Experimental results

composition	linear thermal expansion coefficient (experimental) [10⁻⁶/K]
CuAu (ordered, face-centred tetragonal, 293 K)	13.3